Measured properties

Task: give the experimental result for PbTe (at 488 nm).
Answer: refractive index 2.14

Task: give the experimental result for InSb (infrared, beyond absorption edge at 7.0 um).
Answer: refractive index 4

Q: What refractive index has been measured for CdSnP2 (I-42d, at 1600 nm, chalcopyrite)?
A: 3.1.

Q: What refractive index has been measured for Al23O27N5 (Fd-3m, spinel, electronic long-wavelength limit, extrapolated from dispersion)?
A: 1.771.

Q: What refractive index has been measured for Ge (infrared material)?
A: 4.

Task: give the experimental result for InSb (at 619.9 nm).
Answer: refractive index 4.194

Task: give the experimental result for KHF2 (at 589 nm, middle principal value).
Answer: refractive index 1.352

Task: give the experimental result for Na0.784Ca0.216Al1.216Si2.784O8 (at 589 nm, plagioclase (oligoclase), high-temperature, least principal value).
Answer: refractive index 1.5386

Task: give the experimental result for ZnSO4(H2O) (C2/c, at 589 nm, gunningite, greatest principal value).
Answer: refractive index 1.63

Task: give the experimental result for KAl(SeO4)2(H2O)12 (at 656 nm, alum).
Answer: refractive index 1.4773

Task: give the experimental result for BaAl2Si3O10(H2O)4 (at 589 nm, edingtonite, orthorhombic, natural mineral, Staré Ransko, minor Na, K, Mg, middle principal value).
Answer: refractive index 1.55

Q: What refractive index has been measured for SiO2 (film, at 500 nm)?
A: 1.46.

Task: give the experimental result for Y3Al5O12.
Answer: refractive index 1.82

Q: What refractive index has been measured for CaCO3 (calcite, visible light, in the basal plane)?
A: 1.66.

Q: What refractive index has been measured for K2Mg(SO4)2(H2O)6 (at 589 nm, schoenite, greatest principal value)?
A: 1.476.

Task: give the experimental result for KH2PO4 (at 400 nm, absolute index, along c, 298 K).
Answer: refractive index 1.4802